Laboratory data

- WB (TlI type, high-temperature form, Amma setting): unit cell (experimental) a = 3.07 Å, b = 3.19 Å, c = 8.4 Å
- Sr4.79Pb3.21Cu0.66O11.12 (P-62m): unit cell (experimental) a = 10.07 Å, c = 3.54 Å